Experimental results

Experiments find that K2SO4 (at 486 nm, least principal value) has a refractive index of 1.5. Experiment gives H4Ca(TeO3)3 (at 589 nm, carlfriesite, middle principal value) a refractive index of 2.1. Experiments find that KCl (at 1584 nm, sylvite, 291 K) has a refractive index of 1.5. Experiment gives MgB8O13(H2O)4 (at 589 nm, paternoite, single listed value) a refractive index of 1.5. Experiment gives Na1.34K1.58Mg1.10Fe0.02Al5.04Si30.93O72(H2O)18.66 (at 589 nm, ferrierite, natural sample, analysed composition, middle principal value) a refractive index of 1.5. Experiment gives CsCl (at 589.3 nm) a refractive index of 1.6. Experiment gives LiNbO3 (at 632.8 nm, along c, 298 K) a refractive index of 2.2. Experiments find that Mg2Al4Si3O10(OH)8 (at 589 nm, sudoite, optically negative sample, middle principal value) has a refractive index of 1.6.